GePt has a band gap of 0 eV. It is a metal. PtBiTe is a metallic conductor, and has no band gap.